Task: give the experimental result for SmNi3FeB (modified Curie-Weiss fit).
Answer: Curie-Weiss temperature 325 K

Task: give the experimental result for Ni50Mn25Ga19Fe6 (heat-treated fibre, at 200 Oe).
Answer: Curie-Weiss temperature 392.1 K

Q: What Curie-Weiss temperature has been measured for LaMnO3 (cubic, Mn4+-free, annealed in CO2-Ar-H2, fit above structural transition)?
A: 270 K.

Q: What Curie-Weiss temperature has been measured for PrAg2In (Fm-3m, L2_1 (Heusler))?
A: -16 K.

Task: give the experimental result for CuCr2Se3.6Br0.4.
Answer: Curie-Weiss temperature 405 K

Q: What Curie-Weiss temperature has been measured for CrBr3 (fit above about 100 K)?
A: 51 K.

Task: give the experimental result for MnSb (P63/mmc, NiAs type).
Answer: Curie-Weiss temperature 600 K

Task: give the experimental result for GdCo2Ge2.
Answer: Curie-Weiss temperature -39.5 K

Task: give the experimental result for Ag (nuclear spins, corrected to spherical specimen).
Answer: Curie-Weiss temperature -4.4e-09 K

Task: give the experimental result for UAl3 (Curie-Weiss fit at high temperature, 293 to 1073 K).
Answer: Curie-Weiss temperature -700 K

Q: What Curie-Weiss temperature has been measured for Tb3Ni7B2 (P63/mmc)?
A: 5 K.

Task: give the experimental result for Y2Ir1.8Cr0.2O7 (Fd-3m, pyrochlore).
Answer: Curie-Weiss temperature -140 K

Task: give the experimental result for Ce5Si3 (I4/mcm, Cr5B3 type, for Ce).
Answer: Curie-Weiss temperature -50 K

Task: give the experimental result for HoPd3S4 (Pm-3n, NaPt3O4 type).
Answer: Curie-Weiss temperature -10 K

Q: What Curie-Weiss temperature has been measured for CrSb (P63/mmc, NiAs type, approximate)?
A: -1000 K.

Task: give the experimental result for DyCoAl (P63/mmc, MgZn2 type).
Answer: Curie-Weiss temperature 36 K